In the laboratory, GaAs (heavy holes) shows a hole mass of 0.5 m_e.

In the laboratory, GaAs (F-43m, zincblende, split-off, 300 K) shows a hole mass of 0.15 m_e.

According to lab measurements, Si (approximate, averaged over direction, heavy holes) has a hole mass of 0.5 m_e.

According to lab measurements, PbSe (L valleys, transverse, 298 K) has a hole mass of 0.047 m_e.

According to lab measurements, InSb (cyclotron mass, p-type, along [110], 10 to 65 K) has a hole mass of 0.42 m_e.

In the laboratory, PbTe (Fm-3m, rock salt, L valley, transverse, 4.2 K) shows a hole mass of 0.025 m_e.

According to lab measurements, Si (valence band top at k=0, light holes) has a hole mass of 0.15 m_e.

In the laboratory, CuI (from emission band temperature shift) shows a hole mass of 1.4 m_e.

According to lab measurements, InAs (F-43m, zincblende, heavy holes) has a hole mass of 0.39 m_e.

According to lab measurements, PbTe (3e+18 carriers per cm³, p-type, free-carrier optical mass, tentative value, 298 K) has a hole mass of 0.1 m_e.

According to lab measurements, PbSe (longitudinal, 298 K) has a hole mass of 0.095 m_e.

In the laboratory, PbTe (Fm-3m, NaCl-type, transverse) shows a hole mass of 0.0246 m_e.